formula	superconducting temperature (experimental) [K]
MgB2 (polycrystal, wire made by Mg diffusion into B fibre)	39
Nb0.248Ti0.751 (Im-3m, β (bcc))	7.2
YBa2Cu3O7 (approximate, oxygen content slightly below 7)	90
Bi2Sr2CaCu2O8 (polycrystal, 2212, midpoint, after 3e15 per cm2 of 400 MeV oxygen ions)	76
Nb3Al (Pm-3n, β, Cr3Si type, approximate onset, broad transition, diffusion layer in Nb/Al/Nb tape annealed at 800 C)	18
YIC (Gd2C2I2 type)	10
TlBa2Ca3Cu4O11 (tetragonal)	125
Bi2Sr2CaCu2O8 (Bi-2212, oxygen content unspecified; sample with metallic Bi-O layers)	80
B2LuOs (Pnma, oP16 (B2LuRu type))	2.7
HoMo6S8 (Chevrel phase, rhombohedral, upper transition, re-entrant superconductor)	1.8
GaZr2 (I4/mcm, C16)	0.38
NbN (Fm-3m, B1, listed as NbN1-x)	17
MgB2 (10B isotope)	40
Bi2Sr2Ca2Cu3O10 (I4/mmm, Bi-2223)	110
RbHgC8 (stage 2)	1.4
Mo6Se7I	7.6